Values from experiment

Q: What static permittivity has been measured for BaTiO3 (film, 140 nm thick film on LiNbO3-buffered Pt/TiOx/SiO2/Si)?
A: 340.

Task: give the experimental result for Pb(Mg0.3333Nb0.6667)0.9Ti0.1O3 (ceramic).
Answer: static permittivity 24000

Q: What static permittivity has been measured for Zr0.8Sn0.2TiO4 (ceramic, microwave frequency, 0.5 wt% ZnO + 0.2 wt% NiO additive, sintered at 1380 C)?
A: 38.

Q: What static permittivity has been measured for Ca3CuNb2O9 (ceramic, microwave frequency)?
A: 27.

Q: What static permittivity has been measured for BaTiO3 (ceramic, approximate value, 298 K)?
A: 3000.

Q: What static permittivity has been measured for SiC (P63mc, α, hexagonal, polytype uncertain)?
A: 10.2.

Task: give the experimental result for SrTiO3 (ceramic, 293 K).
Answer: static permittivity 200

Task: give the experimental result for Be3Al2Si6O18 (beryl, radio frequencies, natural mineral, in the basal plane).
Answer: static permittivity 6.59

Q: What static permittivity has been measured for PbZn0.3033Nb0.6067Ti0.09O3 (rhombohedral perovskite, constant stress (free), poled along [001], along [001], 298 K)?
A: 2200.

Q: What static permittivity has been measured for GdScO3 (orthorhombic, along c)?
A: 30.

Task: give the experimental result for Hg2Cl2 (at 100 MHz, 293 K).
Answer: static permittivity 9.4

Q: What static permittivity has been measured for LaSrGaO4 (I4/mmm, K2NiF4 type, 298 K)?
A: 22.

Task: give the experimental result for Ag3SbS3 (R3c, pyrargyrite, 300 K).
Answer: static permittivity 27

Q: What static permittivity has been measured for ZrS2 (in the basal plane)?
A: 34.5.

Q: What static permittivity has been measured for PbZr0.85Ti0.15O3 (ceramic, doped with 1 mol% Nb2O5)?
A: 330.

Task: give the experimental result for LiTaO3 (SAW substrate value, y-cut, z-propagating).
Answer: static permittivity 47

Task: give the experimental result for As2S3 (along c).
Answer: static permittivity 10.7

Q: What static permittivity has been measured for BaTiO3 (ceramic, tetragonal, approximate, 298 K)?
A: 2000.

Q: What static permittivity has been measured for Bi4Ti3O12 (ceramic, Nb-doped, along poling axis, constant stress)?
A: 181.

Task: give the experimental result for Sr0.5Ba0.5Nb2O6.
Answer: static permittivity 400

Task: give the experimental result for SiC (β, 298 K).
Answer: static permittivity 9.7

Q: What static permittivity has been measured for Al2O3 (ceramic, averaged over window operating temperatures)?
A: 10.2.

Task: give the experimental result for BaTiO3 (ceramic, 298 K).
Answer: static permittivity 1400

Q: What static permittivity has been measured for HgCl2 (at 1 THz, 298 K)?
A: 6.5.

Task: give the experimental result for CaMg(CO3)2 (R-3, dolomite, at radio frequencies, in the basal plane).
Answer: static permittivity 7.53

Q: What static permittivity has been measured for Bi0.47Na0.47Ba0.06TiO3 (ceramic)?
A: 400.

Task: give the experimental result for Zn1.1Ti0.075Zr0.025Fe1.8O4 (α).
Answer: static permittivity 42

Task: give the experimental result for NiWO4 (5 to 500 kHz, along a, 298 K).
Answer: static permittivity 17.4

Task: give the experimental result for Nd(Zn0.5Ti0.5)O3 (ceramic, microwave frequency).
Answer: static permittivity 36

Task: give the experimental result for NaCl (Fm-3m, rock salt, 298 K).
Answer: static permittivity 6.2

Q: What static permittivity has been measured for Ba4(La0.35Sm0.5Bi0.15)9.333Ti18O54 (ceramic, at microwave (GHz) frequency)?
A: 115.4.

Task: give the experimental result for CdS (wurtzite, clamped, along c).
Answer: static permittivity 9.53